| Compound | Bandgap (eV) |
|---|---|
| plutonium monosulfide (PuS) | 0.24 |
| PuPt3 | 0 |